composition	standard entropy (measured) [J/(mol K)]
Mg3P2 (298 K)	77
Al2SiO5 (andalusite, 298 K)	91
Tl (298 K)	65
In (298 K)	58
AuF3 (298 K)	114
FeTiO3 (ilmenite, 298 K)	108
KNO3 (niter, 298 K)	133
Ga (298 K)	41